Measurements on NH2OH (solid, orthorhombic, for N-O) yield a bond length of 1.5 Å.